In the laboratory, SiC (P63mc, 4H, C-face, hydrogen-terminated before metallization, with Ni) shows a Schottky barrier for electrons of 1.6 eV.
In the laboratory, GaAs (n-type, with Mg) shows a Schottky barrier for electrons of 0.66 eV.
In the laboratory, ZnSe (n-type, highest reported value, with Au, 300 K) shows a Schottky barrier for electrons of 1.51 eV.
According to lab measurements, GaAs (sputtered Au:Mo contact, annealed 400 C 23 h, ideality factor 1.06, with Mo) has a Schottky barrier for electrons of 0.67 eV.
In the laboratory, CdSe (vacuum cleaved, with Cu, 300 K) shows a Schottky barrier for electrons of 0.33 eV.
According to lab measurements, Ga2O3 (C2/m, 2.8e+17 carriers per cm³, β, n-type, H3PO4 etched, ideality factor 1.05, with Ni) has a Schottky barrier for electrons of 1.1 eV.
According to lab measurements, Ga2O3 (film, β, sputtered film annealed at 900 C, ideality factor 1.67, with Ni, 298 K) has a Schottky barrier for electrons of 1.04 eV.
According to lab measurements, ZnO (P63mc, film, wurtzite, RF sputtered, ideality factor 2.25, with Pt) has a Schottky barrier for electrons of 0.71 eV.
In the laboratory, GaAs (n-type, effective barrier through 5 nm AlAs interlayer, with MnAl) shows a Schottky barrier for electrons of 1.2 eV.
According to lab measurements, Si (with Cu) has a Schottky barrier for electrons of 0.71 eV.
In the laboratory, SiC (P63mc, 6H, n-type, with Ti, 300 K) shows a Schottky barrier for electrons of 0.3 eV.
In the laboratory, GaP (n-type, chemically etched surface, with Ni, 300 K) shows a Schottky barrier for electrons of 1.3 eV.
According to lab measurements, Al0.48In0.52As (n-type, with Al) has a Schottky barrier for electrons of 0.56 eV.
According to lab measurements, GaN (approximate value, with TaN) has a Schottky barrier for electrons of 0.7 eV.
In the laboratory, Si ((111) face, type-A epitaxial interface, thin (~70 A) silicide, flat-band, with NiSi2) shows a Schottky barrier for electrons of 0.65 eV.
According to lab measurements, Si ((111) face, type A epitaxial interface, 7-fold, with NiSi2) has a Schottky barrier for electrons of 0.65 eV.
In the laboratory, GaAs (n-type, Nd about 1e15 cm-3, with Au) shows a Schottky barrier for electrons of 0.95 eV.
According to lab measurements, GaAs (n-type, with Au, 300 K) has a Schottky barrier for electrons of 0.89 eV.
In the laboratory, InP ((110) face, n-type, clean UHV-cleaved surface, with In) shows a Schottky barrier for electrons of 0.35 eV.
According to lab measurements, CdTe ((001) face, laterally homogeneous contact, extrapolated to ideality factor 1, with Au) has a Schottky barrier for electrons of 0.94 eV.
In the laboratory, GaAs (n-type, approximate value, with Ni) shows a Schottky barrier for electrons of 0.83 eV.
In the laboratory, GaAs (zero bias, CVD W, surface annealed in vacuum at 480 C without AsH3, with W) shows a Schottky barrier for electrons of 0.58 eV.
In the laboratory, SiC (P63mc, (000-1) face, 4H, n-type, C face, with Ti, 300 K) shows a Schottky barrier for electrons of 1.16 eV.
In the laboratory, GaAs ((110) face, n-type, cleaved in situ, with Mn) shows a Schottky barrier for electrons of 0.72 eV.
According to lab measurements, MoS2 (back-gated FET contact, no interlayer, with Ti) has a Schottky barrier for electrons of 0.18 eV.
According to lab measurements, SiC (P63mc, 4H, C face, zero-field barrier, with Ni) has a Schottky barrier for electrons of 1.55 eV.
In the laboratory, Si (n-type, unannealed contact, flat-band barrier, with Cr, 298 K) shows a Schottky barrier for electrons of 0.74 eV.
In the laboratory, Ga2O3 (film, 1.8e+16 carriers per cm³, β, HF-treated surface, thermionic emission fit with image-force lowering, with Pt) shows a Schottky barrier for electrons of 1.46 eV.
According to lab measurements, Si (n-type epitaxial layer, 0.4 ohm cm, Richardson constant 120 A/cm2/K2, with Al) has a Schottky barrier for electrons of 0.7 eV.
In the laboratory, GaAs ((100) face, n-type, chemically etched, lowest BEEM threshold, with Au) shows a Schottky barrier for electrons of 0.89 eV.
In the laboratory, SiC (P63mc, 6H, n-type, as-deposited, Au/Ta-Si-N overlayers, ideality 1.55, with TaSi2) shows a Schottky barrier for electrons of 0.71 eV.
In the laboratory, GaP (22-32 Å Pd interlayer under Au, average of three near-ideal diodes, with Pd, 300 K) shows a Schottky barrier for electrons of 1.35 eV.